Reported measurements

According to lab measurements, Al (commercial purity 2S) has a density of 2.7 g/cm³.
In the laboratory, Ti (298 K) shows a density of 4.5 g/cm³.
According to lab measurements, Na (Im-3m, bcc, 293 K) has a density of 0.97 g/cm³.
In the laboratory, Mn5Si5O15 (P-1, rhodonite) shows a density of 3.8 g/cm³.
According to lab measurements, Te has a density of 6.3 g/cm³.
According to lab measurements, Mn (300 K) has a density of 7.3 g/cm³.
According to lab measurements, GaP (zincblende, 300 K) has a density of 4.1 g/cm³.
In the laboratory, AsS (P21/c, pararealgar, from X-ray cell) shows a density of 3.5 g/cm³.
According to lab measurements, Na2In2SiS6 (monoclinic) has a density of 3.1 g/cm³.
According to lab measurements, MoSi2 (P6222, hexagonal CrSi2 type) has a density of 6.3 g/cm³.
In the laboratory, NaCl (halite, approximate specific gravity) shows a density of 2.2 g/cm³.
In the laboratory, Ca3Ge(OH)6(SO4)2(H2O)3 (schaurteite, calculated from X-ray cell) shows a density of 2.6 g/cm³.